In the laboratory, C (Fd-3m, diamond, approximate) shows a smallest direct gap of 7.5 eV. According to lab measurements, Si (298 K) has a smallest direct gap of 3.37 eV.